Reported measurements

Experiment gives NiFe0.86Ga0.38Al0.76O4 (Fd-3m, spinel) a density of 5.2 g/cm³.